When MgCO3 (298 K) is measured, the density is 3.04 g/cm³.
When ReB2 is measured, the density is 12.7 g/cm³.
When Ca2B4O4(OH)7Cl(H2O)7 (C2/c, hydrochlorborite, calculated from X-ray cell) is measured, the density is 1.841 g/cm³.
Researchers measured HgS (cinnabar (α, hexagonal)) and found that its density is 8.18 g/cm³.
Researchers measured CoSO4(NH3)6 (298 K) and found that its density is 1.654 g/cm³.
When HK5(Cu4O(B20O32(OH)8))(H2O)33 (P-1) is measured, the density is 1.96 g/cm³.
When CaMgSi2O6 (diopside, approximate, 298 K) is measured, the density is 3.3 g/cm³.
Researchers measured Ca2UO5 (P21/c, 294.65 K) and found that its density is 5.55 g/cm³.
When LiKSO4 (293 K) is measured, the density is 2.393 g/cm³.
Researchers measured Dy1.32Pb1.68Ge1.67Se7 (hexagonal, calculated from X-ray cell) and found that its density is 6.61 g/cm³.
Researchers measured CdTe (F-43m, zinc blende) and found that its density is 5.849 g/cm³.
Researchers measured ZnGa2S4 (defect chalcopyrite structure uncertain) and found that its density is 3.8 g/cm³.
Researchers measured TbB12 (cubic, theoretical density from lattice) and found that its density is 4.54 g/cm³.
Researchers measured Pb (native lead, cubic, specific gravity) and found that its density is 11.4 g/cm³.
Researchers measured MgAl2O4 (Fd-3m, spinel, natural spinel, 943 K) and found that its density is 3.518 g/cm³.
Researchers measured BN (cubic) and found that its density is 3.48 g/cm³.
Researchers measured Fe3(AsO4)2(H2O)8 (symplesite) and found that its density is 2.889 g/cm³.
When Hg3Pb16Sb18S46 (marrucciite, monoclinic, calculated from X-ray cell) is measured, the density is 6.055 g/cm³.
When AgCuSe (Pmmn, eucairite, from X-ray cell) is measured, the density is 7.89 g/cm³.
When NH4Co(NH3)2(NO2)4 (orthorhombic, 298 K) is measured, the density is 1.876 g/cm³.
Researchers measured CsF (Fm-3m, B1) and found that its density is 4.5 g/cm³.
Researchers measured MnGaF5 (β, orthorhombic, 297 K) and found that its density is 4.12 g/cm³.
When K10Zn4Ge4S17 (cubic, calculated from X-ray cell) is measured, the density is 2.612 g/cm³.
When Ac (fcc) is measured, the density is 10.1 g/cm³.